Laboratory data

As measured, Ca4(PO4)2O (P21, at 589 nm, monoclinic (hilgenstockite), greatest principal value) is found to have a refractive index of 1.65.